compound & method & saturation moment per atom [μB] \\
\hline
EuS & experiment & 3.5 \\
CoFe2O4 (inverse spinel) & experiment & 0.56 \\
Fe0.8Ni0.2 (extrapolated to 0 K) & experiment & 2.2 \\
Pr2Fe4Co10BH3.7 (magnetization at 20 kOe, 298 K) & experiment & 1.1 \\